Measured properties

Measurements on Mg2SiO4 (O 1s, non-bridging oxygen, orthosilicate composition, for O) yield a core-level binding energy of 530.9 eV.
Measurements on Na2Cr2O7 (1s, for Na) yield a core-level binding energy of 1071.6 eV.
By experiment, one obtains for CdS (S 2p, C 1s = 285 eV reference, for S) a core-level binding energy of 162 eV.
By experiment, one obtains for As2O5 (2p3/2, for As) a core-level binding energy of 1328.1 eV.
Measurements on InF3 (3d5/2, for In) yield a core-level binding energy of 446.2 eV.
Measurements on Zn (3s, for Zn) yield a core-level binding energy of 139.9 eV.
Measurements on FeS (S 2p, referenced to Au 4f7/2 = 84.0 eV, for S) yield a core-level binding energy of 161.3 eV.
Measurements on BaO (film, 1s, for O) yield a core-level binding energy of 528 eV.
Measurements on Mn3O4 (2p3/2, for Mn) yield a core-level binding energy of 641.5 eV.
By experiment, one obtains for Mn (2p1/2, for Mn) a core-level binding energy of 649.8 eV.
Measurements on KI (4s1/2, for I) yield a core-level binding energy of 186.4 eV.
Measurements on Cd (3p3/2, for Cd) yield a core-level binding energy of 618 eV.
By experiment, one obtains for KSbF6 (3d5/2, for Sb) a core-level binding energy of 532.7 eV.
Measurements on K2HfF6 (4f, ionization energy from vacuum level, lower-energy peak, for Hf) yield a core-level binding energy of 26 eV.
Measurements on Ru (3d3/2, for Ru) yield a core-level binding energy of 284.2 eV.
By experiment, one obtains for Rb (3p1/2, for Rb) a core-level binding energy of 248.7 eV.